Values from experiment

Fe (Im-3m, bcc, to hcp, on loading, 298 K) was studied experimentally, and its transition pressure equals 11.8 GPa.
Bi (mC4, to body-centred tetragonal incommensurate host-guest structure) was studied experimentally, and its transition pressure equals 2.8 GPa.